Laboratory data

As measured, ZrC (typical value, 1473.2 K) is found to have a thermal conductivity of 37 W/(m K).

Al (99% Al, 113 K) was studied experimentally, and its thermal conductivity equals 215 W/(m K).

SiO2 (amorphous, film, PECVD, 2113 nm thick, 300 K) was studied experimentally, and its thermal conductivity equals 1.1 W/(m K).

As measured, SiC (ceramic, approximate value, 293 K) is found to have a thermal conductivity of 125 W/(m K).